Measured properties

Dy2Zr2O7 (ceramic, fluorite, corrected to full density, 873 K) | experimental | thermal conductivity 1.4 W/(m K)
ThO2 (sample density 9110 kg/m3, 300 K) | experimental | thermal conductivity 13 W/(m K)
La0.9Sr0.1Ga0.8Mg0.2O2.85 (298 K) | experimental | thermal conductivity 2.1 W/(m K)
SiO2 (amorphous, film, LPCVD, 2000 nm thick, 2120 kg/m3, 300 K) | experimental | thermal conductivity 0.88 W/(m K)
PbTe0.99965I0.00035 (polycrystal, 5.4e+18 carriers per cm³, total, n-type, spark plasma sintered, 300 K) | experimental | thermal conductivity 2.2 W/(m K)
C (Fd-3m, diamond, type IIb, 80 K) | experimental | thermal conductivity 6600 W/(m K)
Cu24.8Nb2Sn7.2S32 (polycrystal, colusite, disordered, lattice part, sintered at 973 K, 670 K) | experimental | thermal conductivity 0.51 W/(m K)
BeO (373 K) | experimental | thermal conductivity 200 W/(m K)
SiO2 (quartz, along c, 8 K) | experimental | thermal conductivity 1210 W/(m K)
Cu2SiS3 (with excess Si, 300 K) | experimental | thermal conductivity 2.3 W/(m K)
NbB2 (sample with resistivity 32 uohm cm at 25 C) | experimental | thermal conductivity 17 W/(m K)
Y2O3 (ceramic, colourless, oxidising atmosphere, 99% purity, 0.5-4% porosity, 773 K) | experimental | thermal conductivity 4.1 W/(m K)
AgInTe2 (I-42d, chalcopyrite) | experimental | thermal conductivity 1.6 W/(m K)
Al2O3 (ceramic, 99.8% alumina, commercial grade, 673 K) | experimental | thermal conductivity 10 W/(m K)
Al2O3 (298 K) | experimental | thermal conductivity 23 W/(m K)
SiC (ceramic, highest value measured on ceramics, 298 K) | experimental | thermal conductivity 270 W/(m K)
Dy (polycrystal, hexagonal, 298 K) | experimental | thermal conductivity 10 W/(m K)
BeO (ceramic, 99.5% pure, 373 K) | experimental | thermal conductivity 201 W/(m K)
KAlSi3O8 (orthoclase, 293 K) | experimental | thermal conductivity 2.4 W/(m K)
CsBr (300 K) | experimental | thermal conductivity 0.85 W/(m K)
B (crystalline boron, 298 K) | experimental | thermal conductivity 26 W/(m K)
SiO2 (amorphous, fused silica, 173 K) | experimental | thermal conductivity 1.1 W/(m K)
CaO (cubic, 373 K) | experimental | thermal conductivity 14 W/(m K)
VN (cubic) | experimental | thermal conductivity 11 W/(m K)